- NiAl (Pm-3m, CsCl type, dilute Fe impurities in NiAl, concentration independent, for Fe): Curie-Weiss temperature (lab-measured) -1 K
- UGa2 (P6/mmm, polycrystal, AlB2 type): Curie-Weiss temperature (lab-measured) 126 K
- TlFe4Sb12 (Im-3, filled skutterudite): Curie-Weiss temperature (lab-measured) 88 K
- Nd2(SO4)3 (83 to 373 K): Curie-Weiss temperature (lab-measured) -42 K